Reported measurements

Q: What transverse speed of sound has been measured for Bi (polycrystal, 293 K)?
A: 1.1 km/s.

Q: What transverse speed of sound has been measured for Al (polycrystal, 293 K)?
A: 3.08 km/s.

Q: What transverse speed of sound has been measured for MgO (Fm-3m, polycrystal, periclase, 307.6 K)?
A: 5.964 km/s.

Task: give the experimental result for Be (hexagonal, along c, 293 K).
Answer: transverse speed of sound 9.32 km/s

Q: What transverse speed of sound has been measured for B4C (ceramic)?
A: 8.87 km/s.

Q: What transverse speed of sound has been measured for CdTe (F-43m, zincblende, along [100])?
A: 1.86 km/s.

Task: give the experimental result for Mg65Cu25Tb10 (amorphous).
Answer: transverse speed of sound 2.22 km/s

Q: What transverse speed of sound has been measured for U?
A: 1.93 km/s.